Values from experiment

compound	Young's modulus (experimental) [GPa]
ScH1.99 (298 K)	156
SiO2 (amorphous, silica glass, 1273 K)	84.4
Ti3SnC2 (312 MAX phase, mean over grain orientations, 298 K)	245
Nb50Ni50 (amorphous)	129
SiC (polycrystal, chemically vapor deposited, fully dense)	414
C (amorphous, film, ta-C, approximate, tetrahedral amorphous carbon, filtered cathodic vacuum arc)	420
PbTe (polycrystal, n-type, halogen-doped, hot-pressed)	64
Cr (polycrystal, bcc, swaged arc-cast electrolytic metal, recrystallized at 1200 C, 573 K)	290